Measured properties

compound	band gap (measured) [eV]
CdSe (hexagonal)	1.74
Si (0 K value from fit to temperature dependence, 0 K)	1.17
InP (300 K)	1.35
ReSi1.75 (P1, triclinic, indirect, optical measurements, 298 K)	0.13
PbSe (fcc, 0 K)	0.17
Ga0.68In0.32As0.34P0.66 (film)	1.7
BaNbO(IO3)5	3.64
FeSi2 (Cmce, β, approximate value)	0.7
Al0.532In0.468P (indirect, composition lattice-matched to GaAs, 298 K)	2.34
HfO2 (film, MOCVD film on Ge)	5.6
SiC (P63mc, 4H, indirect, exciton gap)	3.27
Cu2ZnSiSe4 (Pmn21, wurtz-stannite, indirect, 300 K)	2.2